Experiments find that Au (heat of sublimation at 25 C, 298 K) has a cohesive energy of 380 kJ/mol.

Experiment gives Nd (sublimation enthalpy to monatomic gas at 298 K, 298 K) a cohesive energy of 327.6 kJ/mol.